As2Se3 (amorphous, optical absorption edge) was studied experimentally, and its optical gap equals 1.6 eV.
As2S3 (amorphous, Tauc plot) was studied experimentally, and its optical gap equals 2.3 eV.
WO3 (amorphous, film, anodic barrier film under crystalline hydrate layer, indirect-type plot, photocurrent spectroscopy) was studied experimentally, and its optical gap equals 3.1 eV.
Fe2O3 (R-3c, film, hematite, direct transition assumed, CVD film grown 14 cm from precursor, Tauc plot) was studied experimentally, and its optical gap equals 2.2 eV.
As measured, PbTe (120 K) is found to have an optical gap of 0.2 eV.
As measured, Si (amorphous, film, a-Si:H, hydrogenated, phosphine doped, inductive glow discharge, optical absorption, 298 K) is found to have an optical gap of 1.7 eV.
As measured, PdPS (optical transmission, 298 K) is found to have an optical gap of 1.4 eV.
RhSe3 (direct, 300 K) was studied experimentally, and its optical gap equals 0.7 eV.
ZnS (direct) was studied experimentally, and its optical gap equals 3.5 eV.
As measured, ZnO (band edge marked on room-temperature spectra) is found to have an optical gap of 3.4 eV.
As measured, ZnSe (film, sputtered, 170 nm thick, ellipsometry) is found to have an optical gap of 2.6 eV.
GaAs (fundamental absorption edge, 298 K) was studied experimentally, and its optical gap equals 1.4 eV.
As measured, TaON (powder, β, analysed composition TaO1.24N0.84, defective) is found to have an optical gap of 2.5 eV.
PbI2 (approximate one-photon absorption edge, 298 K) was studied experimentally, and its optical gap equals 2.4 eV.
As measured, GaN0.04P0.72As0.24 (film, layer on GaP, lattice mismatch 0.22%, optical absorption) is found to have an optical gap of 1.8 eV.
As measured, Cu2NiSnS4 (film, direct, Cu-rich and Ni-poor film, Tauc plot) is found to have an optical gap of 1.4 eV.
SnO2 (film, 3.6e+19 carriers per cm³, oxygen-deficient SnOx, sprayed, degenerate n-type) was studied experimentally, and its optical gap equals 4.0 eV.
CdS (F-43m, zinc blende) was studied experimentally, and its optical gap equals 2.4 eV.
Si (amorphous, film, hydrogenated a-Si:H, about 10 at% H) was studied experimentally, and its optical gap equals 1.8 eV.
SnO2 (film, direct allowed, 908 nm thick on quartz, UV-VIS transmission Tauc plot) was studied experimentally, and its optical gap equals 3.5 eV.
As measured, V2O5 (powder, UV-vis diffuse reflectance) is found to have an optical gap of 2.1 eV.
As measured, In2S3 (film, β, undoped, direct-gap Tauc fit, Tauc plot) is found to have an optical gap of 2.7 eV.
GdN (film, direct transitions at X, paramagnetic phase, optical transmittance, 298 K) was studied experimentally, and its optical gap equals 1.3 eV.
As measured, Zn2Mo3O8 (film, direct, polycrystalline film, UV-visible Tauc plot) is found to have an optical gap of 2.1 eV.
As measured, Cu2O (film, 10 wt% Co-doped, SILAR-grown) is found to have an optical gap of 2.5 eV.
NaTaO3 (powder, 2.47 mol% Cr-doped, hydrothermal) was studied experimentally, and its optical gap equals 4.0 eV.
SiO2 (amorphous, VUV transmission edge at 150 nm, VUV transmission edge) was studied experimentally, and its optical gap equals 8.2 eV.
As measured, AgGaGe5Se12 (200 K) is found to have an optical gap of 2.3 eV.
TiO2 (I41/amd, film, anatase, sputtered, undoped) was studied experimentally, and its optical gap equals 3.4 eV.
As measured, ZnO (film, 2% Al doped, transmittance fit) is found to have an optical gap of 3.3 eV.
As measured, Li2.2V2O5 (film, polycrystalline, substrate at 300 C, Li-intercalated) is found to have an optical gap of 2.8 eV.
HgGa2S4 (if edge analysed as indirect transitions, unpolarized optical absorption) was studied experimentally, and its optical gap equals 2.8 eV.